Measured properties

Researchers measured TiO2 (anatase) and found that its heat capacity is 56.73 J/(mol K).
When KBr (Fm-3m) is measured, the heat capacity is 52.36 J/(mol K).